composition & method & bond length [Å] \\
\hline
La0.95Ca0.05MnO3 (Pnma, orthorhombic perovskite, Pnma, short Mn-O(II) bond of distorted octahedron, for Mn-O, 4.2 K) & experiment & 1.9 \\
BaSn(PO4)2 (C2/m, yavapaiite type, shortest of several distances, for Sn-O, 298 K) & experiment & 2 \\
ZnSb (for Sb-Sb) & experiment & 2.8 \\
Ca(HSeO3)2(H2O) (P-1, shortest of six Se-O distances, for Se-O) & experiment & 1.7 \\
BaBiO3 (C2/m, type 2 polymorph, monoclinic I2/m, Bi1-O2 bond, for Bi-O, 298 K) & experiment & 2.2 \\
U2N2As (P-3m1, La2O3 type, for U-As) & experiment & 3 \\
CsBi4Te6 (Bi-Bi bonds linking the Bi4Te6 slabs, for Bi-Bi) & experiment & 3.2 \\
Fe80B20 (amorphous, asymmetric line shape analysis, for Fe-Fe, 298 K) & experiment & 2.5 \\
IF4Sb2F11 (monoclinic, axial F in IF4 cation, for I-F) & experiment & 1.8 \\
KCrF3 (axial, apparently compressed octahedron, for Cr-F) & experiment & 2 \\
K2Cd(NO2)4 (first nitrite ligand, both bonds equal, for Cd-O) & experiment & 2.4 \\
MgO (Fm-3m, periclase, for Mg-O, 1315 K) & experiment & 2.1 \\